Experiments find that ZnSiAs2 has a hole mobility of 50 cm²/(V s). Experiment gives Sb2Te3 (tetradymite, 298 K) a hole mobility of 360 cm²/(V s). Experiments find that ZnO (film, 2e+17 carriers per cm³, p-type, Al-N co-doped, sol-gel) has a hole mobility of 1.6 cm²/(V s). Experiments find that Sn (grey, 298 K) has a hole mobility of 2400 cm²/(V s). Experiments find that ZnO (film, 2.8e+19 carriers per cm³, Ga-doped, N-implanted polycrystalline film, annealed in N2 at 400 C, Hall) has a hole mobility of 0.6 cm²/(V s). Experiment gives SnSe (orthorhombic distorted rock salt, 300 K) a hole mobility of 90 cm²/(V s). Experiment gives FeSi2 (film, β, epitaxial film on Si(001), Hall, 300 K) a hole mobility of 20 cm²/(V s). Experiment gives Fe3O4 (approximate value, 298 K) a hole mobility of 0.1 cm²/(V s).